Laboratory data

In the laboratory, HfO2 (monoclinic, 99.1% purity, 0.8% ZrO2, along a, 293 to 473 K) shows a linear thermal expansion coefficient of 5.1 10⁻⁶/K.